Measured properties

compound	unit cell (experimental)
Fe0.7Si0.3 (polycrystal, bcc)	a = 2.829 Å
Pb2TeO5 (monoclinic)	a = 13.085 Å, b = 5.707 Å, c = 7.522 Å
Bi19S27Cl3 (P63, hexagonal)	a = 15.4 Å, c = 4.02 Å
Mn0.97CoGe1.03 (P63/mmc, powder, Ni2In type, 298 K)	a = 4.064 Å, c = 5.29 Å
Zn1.35V1.65O4 (Fd-3m, spinel)	a = 8.41 Å
Ag3PO4 (cubic)	a = 6.004 Å
Na2Si22O41(OH)8(H2O)6 (kenyaite)	a = 7.79 Å, b = 19.72 Å, c = 6.91 Å
Y45O38F59 (fluorite-derived ordered superstructure, long-period superstructure repeat, ideal composition of assigned stacking)	c = 248.2 Å
ZnMn2O4 (tetragonally distorted H1_1 (spinel))	a = 5.75 Å, c = 9.17 Å
Cu2ZnSnSe4 (tetragonal)	c = 11.347 Å
LiMnCrO4 (Fd-3m, spinel)	a = 8.19 Å
MnCO3 (rhodochrosite)	a = 4.777 Å, c = 15.664 Å
CoFe2O4 (Fd-3m, film, spinel, nanocrystalline film, about 700 nm thick)	a = 8.312 Å
Nb2O5 (T (orthorhombic))	a = 6.168 Å, b = 29.312 Å, c = 3.938 Å
NH4ClO4 (H0_5 type, cubic, 528 K)	a = 7.67 Å
Pb5S2I6 (monoclinic)	c = 14.552 Å